Experimental results

| compound | effective paramagnetic moment [μB], experimental |
|---|---|
| Fe (paramagnetic state above Curie temperature, for Fe) | 3.13 |
| Ni(N2H4)2(NO2)2 (for Ni) | 2.8 |
| Ho2(SO4)3 (for Ho, 293 to 673 K) | 10.6 |
| Gd (for Gd) | 7.93 |
| K2CrF6(BrF3)0.5 (tetragonal, for Cr, 123 to 294 K) | 3.54 |
| Cu0.99918Mn0.00082 (annealed, quenched-melt ingot, for Mn) | 5.08 |
| ZnCo2O4 (for Co) | 1.3 |
| Eu (metal, paramagnetic state, for Eu) | 8.3 |
| Fe (for Fe) | 3.2 |
| Si0.99Mn0.01C (polycrystal, 3C, for Mn) | 2.05 |
| Eu2O3 (body-centred cubic, for Eu) | 3.51 |
| RbFeF3 (for Fe) | 5.82 |
| Tm2(SO4)3(H2O)8 (from room-temperature susceptibility, Curie law without Weiss constant, for Tm, 298 K) | 7.5 |
| CrBr3 (R-3, for Cr) | 3.85 |
| Co(NH3)6SO4 (for Co, 300 K) | 4.9 |
| GdNi5 (for Gd) | 7.87 |